Measured properties

| composition | unit cell, measured |
|---|---|
| Fe2Ta (P63/mmc, C14, 298 K) | a = 4.827 Å, c = 7.838 Å |
| K2ReBr6 (face-centred cubic) | a = 10.38 Å |